Measured properties

- BaSO4 (298 K): density (experimental) 4.5 g/cm³
- Li13Si4 (Pbam): density (experimental) 1.2 g/cm³
- Np(BH4)4 (P42/nmc): density (experimental) 2.2 g/cm³
- Sb (293 K): density (experimental) 6.6 g/cm³
- (NH4)2SiF6 (298 K): density (experimental) 2 g/cm³
- SiO2 (cristobalite, given as specific gravity): density (experimental) 2.3 g/cm³
- BaAl2Si3O10(H2O)4 (edingtonite, specific gravity): density (experimental) 2.8 g/cm³
- Cu2SiS3 (hexagonal, wurtzite-like, high-temperature phase, stable above 1030 K): density (experimental) 3.8 g/cm³
- PbO (α, tetragonal): density (experimental) 9.3 g/cm³
- VB2 (specific gravity): density (experimental) 5 g/cm³
- Hg2I2: density (experimental) 7.6 g/cm³
- PuSi2 (α): density (experimental) 9.1 g/cm³
- BaSO4 (barite, natural mineral, given as specific gravity): density (experimental) 4.5 g/cm³
- (NH4)2Mn(SO4)2(H2O)6 (monoclinic): density (experimental) 1.8 g/cm³
- Ca2B14O23(H2O)8 (ginorite, specific gravity of mineral): density (experimental) 2.1 g/cm³
- FeCr2O4 (Fd-3m, spinel): density (experimental) 5.1 g/cm³
- (Mo0.6Ru0.4)82B18 (amorphous, metallic glass, before irradiation): density (experimental) 10 g/cm³
- ZnS (F-43m, sphalerite, from specific gravity): density (experimental) 4 g/cm³
- Si (298 K): density (experimental) 2.4 g/cm³
- TaCl4 (orthorhombic, X-ray density): density (experimental) 4.3 g/cm³
- LiCN (Pnma, orthorhombic): density (experimental) 1.1 g/cm³
- NaCa2B9O14(OH)4(H2O)2 (P21/c, studenitsite): density (experimental) 2.3 g/cm³
- ThC (Fm-3m, NaCl type): density (experimental) 11 g/cm³
- SiO2 (Fd-3m, high cristobalite, high-temperature form): density (experimental) 2.2 g/cm³